When Ta (Richardson value with A = 60 A/cm2K2) is measured, the work function is 4.07 eV.

Researchers measured Au (polycrystal, sputter-cleaned foil) and found that its work function is 5.2 eV.

When W ((012) face) is measured, the work function is 4.36 eV.

Researchers measured EuS (Fm-3m, cubic) and found that its work function is 3.3 eV.

When U (Cmcm, α) is measured, the work function is 3.65 eV.

Researchers measured Re and found that its work function is 4.98 eV.

When W (outgassed surface) is measured, the work function is 4.52 eV.

Researchers measured W ((001) face) and found that its work function is 4.5 eV.

Researchers measured Si ((111) face, clean 7x7 surface, 298 K) and found that its work function is 4.7 eV.

Researchers measured Ag (polycrystal, Richardson value with fitted prefactor) and found that its work function is 4.6 eV.

Researchers measured InP (F-43m, zincblende, 300 K) and found that its work function is 4.7 eV.

When K (photocathode, photoelectric threshold) is measured, the work function is 2.2 eV.